Reported measurements

## Au (film, polycrystalline film)
Measured results
work function: 5.1 eV

## Zr0.91O0.09 (β, O solid solution in β-Zr, 9 at.% O, 2043 K)
Measured results
work function: 3.4 eV

## Pd (polycrystal)
Measured results
work function: 4.8 eV

## Nd
Measured results
work function: 3.1 eV

## K (approximate value, surface cleanliness uncertain)
Measured results
work function: 2.2 eV

## Fe (effective work function)
Measured results
work function: 4.7 eV

## In (tetragonal)
Measured results
work function: 4.1 eV

## Zr
Measured results
work function: 4.2 eV

## Cu (film, polycrystalline film)
Measured results
work function: 4.5 eV

## Pt ((111) face, experimental)
Measured results
work function: 5.7 eV

## Pd ((100) face)
Measured results
work function: 5.3 eV

## Pb (approximate)
Measured results
work function: 4 eV